Values from experiment

composition	formation enthalpy (measured) [kcal/mol]
ThCl4(H2O)8 (298 K)	-877.6